By experiment, one obtains for BeO (200 K) a thermal conductivity of 720 W/(m K).
Measurements on Fe (Im-3m, bcc, 273 to 373 K) yield a thermal conductivity of 78.2 W/(m K).
By experiment, one obtains for Al (commercial purity) a thermal conductivity of 227 W/(m K).
Measurements on Mg (291 K) yield a thermal conductivity of 158 W/(m K).
By experiment, one obtains for Fe3O4 (film, 400 nm thick film, through-thickness, size-reduced) a thermal conductivity of 3.51 W/(m K).
Measurements on Fe (from heat flux at 100 K/cm gradient) yield a thermal conductivity of 80 W/(m K).
Measurements on Al6Si2O13 (ceramic, 773 K) yield a thermal conductivity of 4.5 W/(m K).
Measurements on Si (cubic) yield a thermal conductivity of 149 W/(m K).
Measurements on Ti (200 K) yield a thermal conductivity of 26 W/(m K).
By experiment, one obtains for SrY2O4 (Pnma, polycrystal, 98.8% dense, 300 K) a thermal conductivity of 7.6 W/(m K).
Measurements on Cu (oxygen-free, 99.99% Cu, 293 K) yield a thermal conductivity of 391 W/(m K).
By experiment, one obtains for Al2O3 (ceramic, 99% alumina, density 3.89 g/cm3) a thermal conductivity of 25 W/(m K).
By experiment, one obtains for Si3N4 (β, individual grain in sintered ceramic, along c) a thermal conductivity of 180 W/(m K).
By experiment, one obtains for Mo2N (γ, fcc) a thermal conductivity of 17.88 W/(m K).
Measurements on TiC (298 K) yield a thermal conductivity of 20.5 W/(m K).
By experiment, one obtains for W (Im-3m, bcc, 273 to 373 K) a thermal conductivity of 167 W/(m K).
Measurements on B4C (ceramic, hot pressed, porosity <5%, 296 K) yield a thermal conductivity of 28 W/(m K).
Measurements on Ni (673 K) yield a thermal conductivity of 66.33 W/(m K).
By experiment, one obtains for Te (trigonal, along c, 373 K) a thermal conductivity of 2.92 W/(m K).
By experiment, one obtains for SiO2 (amorphous) a thermal conductivity of 1.676 W/(m K).
Measurements on W (Im-3m, bcc) yield a thermal conductivity of 175 W/(m K).
Measurements on C (graphite, pyrolytic graphite, along c, 573.2 K) yield a thermal conductivity of 2.8 W/(m K).
Measurements on ZrSiO4 (zircon, natural mineral, along a, 366 K) yield a thermal conductivity of 4.24 W/(m K).
By experiment, one obtains for Mo (Im-3m, bcc, 773 K) a thermal conductivity of 123 W/(m K).